Reported measurements

As measured, W5Si3 (I4/mcm, tetragonal) is found to have a density of 14.86 g/cm³.
BN (cubic (c-BN)) was studied experimentally, and its density equals 3.49 g/cm³.